Reported measurements

Researchers measured Li (Im-3m, bcc, for Li-Li, 78 K) and found that its bond length is 3 Å.
Researchers measured SmTaO4 (C2/c, shortest of three distances, for Sm-O) and found that its bond length is 2.3 Å.
Researchers measured CoF2 (four shorter bonds, for Co-F) and found that its bond length is 2 Å.
When Mg28Ge10O48 (Pbam, Mg(4)-O(9), for Mg-O) is measured, the bond length is 2.1 Å.
Researchers measured Dy5.53Y1.47CoI12 (R-3, in DyI6 units, for Dy-I) and found that its bond length is 3.2 Å.
When (NH4)3ThF7 (Pnma, unshared F, for Th-F) is measured, the bond length is 2.2 Å.
Researchers measured NiOOH (amorphous, four short bonds of distorted octahedron, charged electrode, for Ni-O) and found that its bond length is 1.9 Å.
When Na2S2O4 (P2/c, for S-O) is measured, the bond length is 1.5 Å.
Researchers measured Nb (Im-3m, bcc (A2), for Nb-Nb, 298 K) and found that its bond length is 2.9 Å.
When Sm3Fe5O12 (Ia-3d, garnet, tetrahedral site, for Fe-O) is measured, the bond length is 1.9 Å.
Researchers measured NiB (Cmcm, orthorhombic, CrB type, for B-B) and found that its bond length is 1.7 Å.
Researchers measured CdO2 (Pa-3, pyrite type, for Cd-O) and found that its bond length is 2.3 Å.
Researchers measured C (C60 fullerite, fcc, C=C double bond within the C60 molecule, for C-C) and found that its bond length is 1.4 Å.
Researchers measured AlSb (zincblende, for Al-Sb) and found that its bond length is 2.7 Å.
When PdP2 (C2/c, PdP2 type, two of four bonds, for Pd-P, 298 K) is measured, the bond length is 2.3 Å.
When PtSe2 (P-3m1, CdI2 type, for Pt-Se) is measured, the bond length is 2.5 Å.
When Pb(UO2)2(V2O8)(H2O)5 (curienite, shortest bond, in uranyl group, for U-O) is measured, the bond length is 1.7 Å.
When NdCoO3 (perovskite, for Nd-O) is measured, the bond length is 2.7 Å.
Researchers measured Ca (for Ca-Ca) and found that its bond length is 4 Å.
Researchers measured MgSO4(H2O)4 (water H2O(2), first H, for O-H) and found that its bond length is 0.97 Å.
When CuCl2(H2O)2 (2 short Cu-Cl bonds, for Cu-Cl) is measured, the bond length is 2.3 Å.
When Mg2TiO4 (Fd-3m, spinel, for Ti-O) is measured, the bond length is 2 Å.
Researchers measured NbOPO4 (tetragonal, single short bond in distorted MO6 octahedron, for Nb-O) and found that its bond length is 1.8 Å.
When SrUO4 (R-3m, α, rhombohedral, shortest U-O bond, for U-O) is measured, the bond length is 1.9 Å.